Laboratory data

Task: give the experimental result for Al2O3 (ruby, ruby, 0.05 wt% Cr, 273 K).
Answer: thermal conductivity 46 W/(m K)

Q: What thermal conductivity has been measured for ThO2 (ceramic, corrected to zero porosity, 673 K)?
A: 5.98 W/(m K).

Task: give the experimental result for Tl2GeTe5 (total, approximate value).
Answer: thermal conductivity 0.5 W/(m K)

Task: give the experimental result for B (150 K).
Answer: thermal conductivity 94 W/(m K)

Q: What thermal conductivity has been measured for Ge0.73Si0.27 (solid solution, 27% Si)?
A: 7.53 W/(m K).

Q: What thermal conductivity has been measured for Ag (99.99% pure, 103 K)?
A: 449 W/(m K).

Task: give the experimental result for Ni (99.94% pure, 273 K).
Answer: thermal conductivity 93.04 W/(m K)

Q: What thermal conductivity has been measured for Nb (400 K)?
A: 55.4 W/(m K).